Values from experiment

composition & method & Curie-Weiss temperature [K] \\
\hline
Ni0.9107Cu0.0187Si0.0706 (fcc, modified Curie-Weiss fit with Pauli term) & experiment & 330 \\
GdFe0.4Si1.6 (P6/mmm, AlB2 type) & experiment & -30 \\
(N2H5)2Mn(SO4)2 (powder) & experiment & -5.5 \\
Bi1.647Fe1.157Nb1.118O7 (Fd-3m, pyrochlore, Curie-Weiss behaviour above 150 K) & experiment & -273 \\
Nd0.5Sr0.5MnO3 & experiment & 265 \\
Yb2Ti2O7 (Fd-3m, pyrochlore, Curie-Weiss fit below about 50 K) & experiment & 0.8 \\
DyAs & experiment & 2 \\
Cr(NH3)6I3 & experiment & 1 \\
CoAl2O4 (Fd-3m, spinel, 4% inversion) & experiment & -89 \\
UHg2 & experiment & -200 \\
MnCl2(H2O)4 & experiment & -1.8 \\
MnSeO3 (Pnma, orthorhombic, distorted perovskite type) & experiment & -80 \\
Pb0.936Gd0.064Te (Curie-Weiss fit with diamagnetic host term) & experiment & -2.6 \\
Bi0.5Ca0.5Mn0.95Cu0.05O3 (orthorhombic, fitted between magnetic ordering and charge-ordering temperatures, not high-temperature paramagnetic range) & experiment & -93 \\
GdAl2 (Fd-3m, C15) & experiment & 180 \\
Ho2O3 & experiment & -14 \\
CoO1.67 (powder, mixture of P3 and O1 polytypes, metastable) & experiment & -260 \\
PuFe2 (Fd-3m, cubic Laves phase (MgCu2 type)) & experiment & 599 \\
Er0.75Pr0.25 (polycrystal) & experiment & 25 \\
UCo2Ge2 (HT modification) & experiment & -51 \\
NdN (Fm-3m, NaCl type) & experiment & 24 \\
CrAs0.7Sb0.3 & experiment & 40 \\
Mn(NH3)2Cl2 (Curie-Weiss fit above 1.8 K) & experiment & -1 \\
EuTe & experiment & -7 \\